Experimental results

Sc2Be3Si6O18 (P6/mcc, bazzite) | measured | unit cell a = 9.51 Å, c = 9.11 Å
Ca12Al14O32(OH)2 | measured | unit cell a = 11.976 Å
ThSiO4 (I41/amd, thorite) | measured | unit cell a = 7.132 Å, c = 6.322 Å
Mg(H2O)2(B2P2O8(OH)2)(H2O) (monoclinic) | measured | unit cell a = 7.76 Å, b = 14.643 Å, c = 8.241 Å
Pb6Sb14S27 (hexagonal) | measured | unit cell a = 22.148 Å, c = 4.333 Å
CsIO3 (perovskite (E2_1), indexed as cubic perovskite type) | measured | unit cell a = 4.67 Å
Mg(OH)Cl (R-3m, CdCl2 type) | measured | unit cell a = 3.36 Å, c = 17.3 Å
CaAl2Si7O18(H2O)6 (heulandite) | measured | unit cell a = 17.7 Å, b = 17.9 Å, c = 7.4 Å
Pb7Bi4Se13 (monoclinic, 100 K) | measured | unit cell a = 13.933 Å, b = 4.246 Å, c = 23.296 Å
Ca2P4O12(H2O)4 (monoclinic) | measured | unit cell a = 7.667 Å, b = 12.889 Å, c = 7.144 Å
Hf2Rb(PO4)3 (R-3c, rhombohedral) | measured | unit cell a = 8.63 Å, c = 24.34 Å
K11Li(MnO4)4 (I-42m) | measured | unit cell a = 7.872 Å, c = 17.509 Å
(VO)2(P2O7) (high-pressure form) | measured | unit cell a = 7.58 Å, b = 9.546 Å, c = 8.363 Å
CuInS2 (film, chalcopyrite, sphalerite subcell, spray-pyrolysed) | measured | unit cell a = 5.51 Å
NH4H2PO4 (tetragonal cell, near the 148 K transition, 147 K) | measured | unit cell a = 7.471 Å, c = 7.537 Å
NdCoO3 (perovskite type) | measured | unit cell a = 3.777 Å
GdZn (Pm-3m, CsCl type) | measured | unit cell a = 3.602 Å
Ga2Te3 (F-43m, sphalerite) | measured | unit cell a = 5.886 Å
Cu18.3Fe15.9S32 (I-43m, talnakhite) | measured | unit cell a = 10.593 Å
Al(OH)3 (nordstrandite) | measured | unit cell a = 8.752 Å, b = 5.069 Å, c = 10.244 Å
LuAlO3 (orthorhombic perovskite) | measured | unit cell c = 7.3 Å
Ca2B5O9(OH)(H2O) (tyretskite, monoclinic polytype) | measured | unit cell a = 10.79 Å, b = 6.517 Å, c = 12.359 Å
OsAsS (arsenopyrite type, 298 K) | measured | unit cell a = 5.933 Å
P (I-43m, α-P4 white, cubic) | measured | unit cell a = 18.51 Å
RbI3 (300 K) | measured | unit cell a = 10.908 Å, b = 6.655 Å, c = 9.711 Å
Na2ZnGe2S6 (monoclinic) | measured | unit cell b = 12.34 Å
CuErS2 (orthorhombic CuErS2 type) | measured | unit cell a = 6.26 Å, b = 13.5 Å, c = 3.92 Å
PrInAu2 (Im-3m, powder, W type, disordered cubic subcell, annealed at 500 C) | measured | unit cell a = 3.524 Å
Ti0.9Rh0.1 (Im-3m, bcc (βTi)) | measured | unit cell a = 3.242 Å
Y7Ba11Cu18O38 (oxygen content 38-δ) | measured | unit cell a = 3.824 Å, b = 3.88 Å, c = 69.87 Å
Cd3N2 (Mn2O3 type) | measured | unit cell a = 10.7 Å
Am (β, fcc) | measured | unit cell a = 4.894 Å